Values from experiment

Nd3Te4 (I-43d, Th3P4 type) by measurement -> melting point 1650 °C
Na2CO3(H2O)7 (rhombic pseudohexagonal, incongruent) by measurement -> melting point 35 °C
Cd3Sb2 (metastable phase, composition approximate) by measurement -> melting point 420 °C
C3S2 by measurement -> melting point -0.5 °C
CoBr2 (under HBr and nitrogen) by measurement -> melting point 678 °C
SrF2 (cubic) by measurement -> melting point 1470 °C
Mo (fibre or wire) by measurement -> melting point 2610 °C
NaClO3 (cubic) by measurement -> melting point 248 °C
ScF3 by measurement -> melting point 1550 °C
FOClO3 (solid) by measurement -> melting point -167 °C
ScCl3 (layer lattice) by measurement -> melting point 968 °C
Tm2O3 by measurement -> melting point 2400 °C
Fe4Zn9 (Γ (gamma), body-centered cubic, incongruent, peritectic temperature) by measurement -> melting point 782 °C
Cs2ZnCl4 by measurement -> melting point 601 °C
Rb2S3 by measurement -> melting point 213 °C
PdAl (β) by measurement -> melting point 1640 °C
MgCr2O4 (spinel) by measurement -> melting point 2390 °C
Na2CrO4(H2O)10 by measurement -> melting point 20 °C
SiHBr3 by measurement -> melting point -73 °C
TiC (cubic) by measurement -> melting point 3150 °C
Al(PO3)3 (tetragonal, approximate) by measurement -> melting point 1530 °C
Ta2Re3 (σ, incongruent) by measurement -> melting point 2680 °C
K (bcc) by measurement -> melting point 64 °C
KAlF4 (incongruent) by measurement -> melting point 575 °C
Bi12SiO20 (I23, approximate) by measurement -> melting point 900 °C
Li2In2SiS6 (monoclinic, congruent) by measurement -> melting point 858 °C
Al6Si2O13 by measurement -> melting point 1840 °C
Ba2ZnS3 (orthorhombic) by measurement -> melting point 997 °C
SeCl4 (vapour pressure above 1 atm) by measurement -> melting point 305 °C
PI3 by measurement -> melting point 61 °C
Y3Si5 by measurement -> melting point 1640 °C
BaMoO4 by measurement -> melting point 1460 °C